compound	Vickers hardness (measured) [kgf/mm²]
ZnSnAs2 (chalcopyrite, microhardness, load 0.2-0.5 N)	520
Ge25Se75 (amorphous)	146
Zn (polycrystal, as cast, average of five points)	51.5
FeB (film, layer on 0.07% C steel, electrolysis boriding at 950 C, microhardness)	2100
Bi12SiO20 ((100) face)	473
Rh (99% purity, 973 K)	73
Sn (298 K)	9
Ni8Hg3S9 (C2/m, donharrisite, 5 g load, natural mineral)	47